Experimental results

In the laboratory, Bi2PbTa2O9 (Cmc21, powder, Aurivillius n = 2, A2_1am, transition to Amam) shows a ferroelectric Curie temperature of 400 °C.

According to lab measurements, Pb0.85Sr0.15Zr0.53Ti0.47O3 (ceramic) has a ferroelectric Curie temperature of 242 °C.

According to lab measurements, PbTiO3 (bulk value, large-particle limit) has a ferroelectric Curie temperature of 500 °C.

According to lab measurements, LiNbO3 (R3c, congruent composition) has a ferroelectric Curie temperature of 1140 °C.

In the laboratory, KNO2 shows a ferroelectric Curie temperature of 47 °C.

According to lab measurements, Ba0.73Ca0.27Zr0.02Ti0.98O3 has a ferroelectric Curie temperature of 113 °C.

In the laboratory, Sr0.48Ba0.52Nb2O6 shows a ferroelectric Curie temperature of 105 °C.

According to lab measurements, LiNaSr4Nb10O30 (tungsten bronze type) has a ferroelectric Curie temperature of 260 °C.

In the laboratory, Li(Fe0.5Ta0.5)O2F (lithium niobate type) shows a ferroelectric Curie temperature of 580 °C.

According to lab measurements, Bi0.5922La0.0378Pb0.37Ga0.0315Fe0.5985Ti0.37O3 (ceramic, perovskite, rhombohedral and tetragonal phases coexist) has a ferroelectric Curie temperature of 532 °C.

In the laboratory, Bi0.1Pb0.9Yb0.1Ti0.9O3 (ceramic) shows a ferroelectric Curie temperature of 590 °C.

In the laboratory, PbMg0.25Nb0.5Ti0.25O3 (ceramic, perovskite) shows a ferroelectric Curie temperature of 150 °C.

According to lab measurements, BaTiO3 (perovskite, tetragonal to cubic transition) has a ferroelectric Curie temperature of 130 °C.